Measured properties

compound & method & elastic constant C12 [GPa] \\
\hline
VN (film, cubic, epitaxial single-crystal film on MgO(001), 1.2 um thick) & experiment & 121 \\
Zn (hexagonal, adiabatic, 295 K) & experiment & 36 \\